Y2O3 (Ia-3, cubic C-type (bixbyite)) | measured | band gap 6.0 eV
PbF2 (Fm-3m, CaF2 type, approximate) | measured | band gap 5.0 eV